formula	diffusion prefactor D0 (experimental) [cm²/s]
ZnS (S pressure 0.5 atm, for S, 1013 to 1373 K)	8e-05